Measured properties

Experiment gives GeTe (300 K) a hole mobility of 130 cm²/(V s).
Experiment gives InP (F-43m, zincblende, carrier density below 1e15 cm-3, 77 K) a hole mobility of 1000 cm²/(V s).
Experiments find that ZnSe (5e+09 carriers per cm³, p-type, Zn vacancies) has a hole mobility of 25 cm²/(V s).
Experiment gives InSb (pure material, approximate guide value, 300 K) a hole mobility of 750 cm²/(V s).
Experiment gives SiO2 (amorphous, film, intrinsic small-polaron mobility, before trapping; thermally grown oxide, drift, 298 K) a hole mobility of 2e-05 cm²/(V s).
Experiments find that B12P2 (rhombohedral) has a hole mobility of 30 cm²/(V s).
Experiment gives TlBr (drift, 298 K) a hole mobility of 2.5 cm²/(V s).
Experiments find that LaCuOSe (film, epitaxial, heavily Mg-doped, p-type, Hall) has a hole mobility of 4 cm²/(V s).
Experiment gives Cu29.66Zn9.88Sn11.60Mg2.39S10.23Se36.24 (film, 9.2e+17 carriers per cm³, kesterite, p-type, composition from EDS, Hall, 298 K) a hole mobility of 1.1 cm²/(V s).
Experiments find that ZnSe (film, 1.3e+17 carriers per cm³, p-type, N-doped, Hall, 293 K) has a hole mobility of 38 cm²/(V s).
Experiment gives B4C (rhombohedral) a hole mobility of 2 cm²/(V s).
Experiments find that ZnO (film, 6e+15 carriers per cm³, p-type, N-doped) has a hole mobility of 7 cm²/(V s).
Experiments find that CoSb3 (Im-3, polycrystal, 4.4e+18 carriers per cm³, skutterudite, Hall, 298 K) has a hole mobility of 1940 cm²/(V s).
Experiment gives CoO (activated, drift, 1620 K) a hole mobility of 0.4 cm²/(V s).
Experiments find that YbPtBi (5.2e+20 carriers per cm³, approximate, basically temperature independent up to 300 K, two-carrier semimetal, Hall) has a hole mobility of 10 cm²/(V s).
Experiments find that C (Fd-3m, film, diamond, B-doped layer on highly oriented diamond film on Si, Hall, 440 K) has a hole mobility of 135 cm²/(V s).
Experiment gives Ge (pure p-type, from power-law fit to data, Hall, 300 K) a hole mobility of 2060 cm²/(V s).
Experiment gives C (Fd-3m, film, diamond, lightly B-doped, reduced nitrogen in feed gas, 298 K) a hole mobility of 900 cm²/(V s).
Experiments find that Si (doping 1e16 cm-3, 298 K) has a hole mobility of 420 cm²/(V s).
Experiment gives Cd0.22Hg0.78Te (film, 8.5e+16 carriers per cm³, p-type, vacancy-doped by annealing, MBE layer, Hall, 77 K) a hole mobility of 260 cm²/(V s).